Reported measurements

[experimental] KBr (film, direct, Γ8- to Γ6+ interband transition, UV optical absorption, 10 K): band gap = 8.0 eV
[experimental] B (thermal gap, intrinsic region above 200 C, Hall effect): band gap = 1.38 eV
[experimental] ZnSe (P63mc, wurtzite, direct): band gap = 2.9 eV
[experimental] GaP (indirect, valence band top at zone centre to X): band gap = 2.34 eV
[experimental] CdS (direct, unexcited sample, approximate, 5 K): band gap = 2.58 eV
[experimental] AlSb (F-43m, zincblende): band gap = 1.7 eV
[experimental] Ar (solid, solid, not at room temperature): band gap = 14.3 eV
[experimental] InN (approximate value): band gap = 0.65 eV
[experimental] BaCu2S2: band gap = 2.3 eV
[experimental] Ga0.77Al0.23As (300 K): band gap = 1.76 eV
[experimental] Mg2Si (Fm-3m, antifluorite, indirect, approximate, 298 K): band gap = 0.6 eV
[experimental] CdTe (direct, optical absorption, 300 K): band gap = 1.49 eV